Laboratory data

composition & method & quadrupole splitting [mm/s] \\
\hline
Fe1.75Cr1.25O4 (Fd-3m, spinel, octahedral Fe3+, for Fe, 298 K) & experiment & 0.42 \\
FeCoF5(H2O)7 (for Fe, 293 K) & experiment & 0.44 \\
FeC0.0717 (Fm-3m, austenite, Fe with one nearest C (ordered-model fit), for Fe) & experiment & 0.655 \\
FeOOH (Cmcm, lepidocrocite, for Fe, 300 K) & experiment & 0.59 \\